{"formula": "Sr (Fm-3m, α (A1), 298 K)", "source": "measured", "heat capacity [J/(mol K)]": 25}
{"formula": "Ni (99.98% pure, 273 to 373 K)", "source": "measured", "heat capacity [J/(mol K)]": 27}
{"formula": "Mg(OH)2 (P-3m1, brucite, 308 K)", "source": "measured", "heat capacity [J/(mol K)]": 76}
{"formula": "CaO (Fm-3m, B1, 298 K)", "source": "measured", "heat capacity [J/(mol K)]": 43}
{"formula": "Fe2(SO4)3 (R-3, 298.15 K)", "source": "measured", "heat capacity [J/(mol K)]": 265}
{"formula": "KAlSi3O8 (adularia, mean over range, 293 to 373 K)", "source": "measured", "heat capacity [J/(mol K)]": 216}
{"formula": "Na (273 K)", "source": "measured", "heat capacity [J/(mol K)]": 27}
{"formula": "Be (polycrystal, commercial sheet)", "source": "measured", "heat capacity [J/(mol K)]": 17}
{"formula": "MgTiO3 (298 K)", "source": "measured", "heat capacity [J/(mol K)]": 91}
{"formula": "S (293 K)", "source": "measured", "heat capacity [J/(mol K)]": 23}
{"formula": "Ag", "source": "measured", "heat capacity [J/(mol K)]": 25}
{"formula": "CuBr (F-43m, zincblende, 300 K)", "source": "measured", "heat capacity [J/(mol K)]": 55}